BiNi is a metallic conductor, and has no forbidden gap.

CeNi2 is a metallic conductor, and has no forbidden gap.